Fe0.941O (wüstite, isothermal, pressure derivative assumed 4) by measurement -> bulk modulus 154 GPa